Laboratory data

formula, source, density [g/cm³]
"Sr2GeS4 (monoclinic, calculated from X-ray cell)", experimental, 3.56
Fe0.109Co0.281Ni0.608Mn0.002, experimental, 8.75
"ZnMn2O4 (I41/amd, hetaerolite, calculated from X-ray cell)", experimental, 5.23
"Mg1.7Fe0.3SiO4 (Pnma, olivine)", experimental, 3.386